Measured properties

Q: What thermal conductivity has been measured for InP (F-43m, sphalerite, 300 K)?
A: 80 W/(m K).

Q: What thermal conductivity has been measured for Cr (973 K)?
A: 66 W/(m K).

Q: What thermal conductivity has been measured for SiO2 (α-quartz, along c)?
A: 12 W/(m K).

Task: give the experimental result for Mg3Sb2 (723 K).
Answer: thermal conductivity 0.8 W/(m K)

Q: What thermal conductivity has been measured for SiC (ceramic, 97% dense, 773 K)?
A: 65 W/(m K).

Q: What thermal conductivity has been measured for Cu (298 K)?
A: 396 W/(m K).

Q: What thermal conductivity has been measured for SiC (BeO doped)?
A: 270 W/(m K).

Q: What thermal conductivity has been measured for ThB4 (P4/mbm, ThB4 type)?
A: 25 W/(m K).

Task: give the experimental result for Al2O3 (ceramic, 99.9% alumina, translucent, 3.99 g/cm3, 1073 K).
Answer: thermal conductivity 6.3 W/(m K)

Task: give the experimental result for HfCoSb (F-43m, half-Heusler, undoped, 323 K).
Answer: thermal conductivity 15 W/(m K)

Q: What thermal conductivity has been measured for AlN (ceramic, 2% Y2O3 + 3% CaF2 sintering aid, sintered 5 GPa 1600 C)?
A: 140 W/(m K).

Task: give the experimental result for AlN (film, 200 nm sputtered film on Si(100), through-thickness, 293 K).
Answer: thermal conductivity 1.8 W/(m K)

Q: What thermal conductivity has been measured for Pb (200 K)?
A: 37 W/(m K).

Q: What thermal conductivity has been measured for Mg2SiO4 (forsterite, Cr-doped laser crystal, 298 K)?
A: 5 W/(m K).

Q: What thermal conductivity has been measured for UN?
A: 18 W/(m K).

Task: give the experimental result for Bi (rhombohedral, 298 K).
Answer: thermal conductivity 8.4 W/(m K)

Q: What thermal conductivity has been measured for ZnO (ceramic, corrected to zero porosity, 673 K)?
A: 11 W/(m K).

Q: What thermal conductivity has been measured for Ne (solid, 10 K)?
A: 0.8 W/(m K).

Task: give the experimental result for Sb (grey, 273 K).
Answer: thermal conductivity 26 W/(m K)

Task: give the experimental result for Bi2Te3 (lattice part).
Answer: thermal conductivity 1.2 W/(m K)

Q: What thermal conductivity has been measured for Dy (298 K)?
A: 10 W/(m K).

Task: give the experimental result for Cu (350 K).
Answer: thermal conductivity 396 W/(m K)

Task: give the experimental result for Ge (diamond).
Answer: thermal conductivity 61 W/(m K)

Q: What thermal conductivity has been measured for KAlSi3O8 (orthoclase, along principal axis I in (010))?
A: 2.9 W/(m K).

Q: What thermal conductivity has been measured for Bi2Sr2CaCu2O8 (along c, 300 K)?
A: 0.8 W/(m K).

Task: give the experimental result for Zn (373 K).
Answer: thermal conductivity 110 W/(m K)

Q: What thermal conductivity has been measured for W (293 K)?
A: 163 W/(m K).

Q: What thermal conductivity has been measured for Bi2Te3 (R-3m, lattice part, approximate, in the basal plane)?
A: 1.5 W/(m K).

Q: What thermal conductivity has been measured for TiN (ceramic, pressed and sintered, 298 K)?
A: 29 W/(m K).

Task: give the experimental result for Cu (oxygen-free high-conductivity copper, 99.99+%, 298 K).
Answer: thermal conductivity 399 W/(m K)

Q: What thermal conductivity has been measured for GaAs (zincblende, 298 K)?
A: 54 W/(m K).

Q: What thermal conductivity has been measured for CaCO3 (R-3c, calcite, orientation average from single-crystal values, 298 K)?
A: 4.5 W/(m K).